Values from experiment

## Cr9Mo21Ni20 (P)
Lab-measured results
unit cell: a = 16.98 Å, b = 4.75 Å, c = 9.07 Å